Measured properties

compound & method & unit cell \\
\hline
PbSO4 (anglesite, orthorhombic) & experiment & c = 5.397 Å \\
Gd (R-3m, 9R, 298 K) & experiment & a = 3.61 Å, c = 26.03 Å \\
TlPbAs2SbS6 (jentschite, monoclinic) & experiment & b = 23.917 Å \\
HoNi4B (P6/mmm, 298 K) & experiment & c = 6.947 Å \\
NbO (fcc) & experiment & a = 4.203 Å \\
HgBa2CuO4 (tetragonal, 1201) & experiment & a = 3.86 Å, c = 9.5 Å \\
LiTl2Bi(NO2)6 (Fm-3, K3Co(NO2)6 type) & experiment & a = 10.64 Å \\
TiSb (NiAs type) & experiment & a = 4.07 Å \\